Measured properties

| formula | activation energy of diffusion [kcal/mol], measured |
|---|---|
| Nb (for Cr, 1226 to 1708 K) | 83.5 |
| Au (self-diffusion, 198Au tracer, for Au, 873 to 1223 K) | 39.4 |
| Ti0.95Nb0.05 (for Nb, 1223 to 1523 K) | 29.9 |
| Zr (Im-3m, β, for N, 1193 to 1913 K) | 30.7 |
| Cd (chemical diffusion, 0-4.0 at.% Hg, for Hg, 429 to 475 K) | 19.6 |
| Ni0.84Mo0.16 (polycrystal, for Ni, 1223 to 1623 K) | 52.2 |
| Al (for Cr, 773 to 923 K) | 61 |
| Cu0.696Zn0.304 (for Zn, 873 to 1173 K) | 40.07 |
| Pu0.3Zr0.7 (εβ, intrinsic diffusion in a concentration gradient, for Zr, 973 to 1123 K) | 49 |
| Ag (for Ag, 893 to 1073 K) | 45.7 |
| Co0.51Al0.49 (for Co) | 102 |
| Cd (initial alloy 4.0 at% Hg, for Hg, 429 to 475 K) | 19.6 |
| Cu2O (polycrystal, for Ag, 1073 to 1273 K) | 28.27 |
| Zr (polycrystal, β, first of two listed Arrhenius terms, for Ce, 1153 to 1873 K) | 41.4 |
| Ag2S (β (monoclinic, low-temperature), for S) | 26.3 |
| Ag2SO4 (α, for Ag, 703 to 973 K) | 26.7 |
| U (γ, chemical diffusion, solid solution range, for Si, 1123 to 1323 K) | 45 |
| AuCd (Pm-3m, B2, for Cd, 573 to 863 K) | 28 |
| NaAlSi3O8 (for O, 723 to 1023 K) | 33.4 |
| Au0.495Cd0.505 (198Au tracer, for Au, 713 to 823 K) | 26.2 |
| Th (polycrystal, alpha, for Th, 993 to 1153 K) | 71.6 |
| Fe (α, bcc, for C) | 19.8 |
| MgO (for Mg) | 79 |
| Ge (chemical diffusion, for He, 1068 to 1145 K) | 16 |